Experimental results

| composition | unit cell, lab-measured |
|---|---|
| HoP5O14 (type I, high-pressure form) | a = 12.855 Å, b = 8.822 Å, c = 8.695 Å |
| CdF2 (fcc, 298 K) | a = 5.388 Å |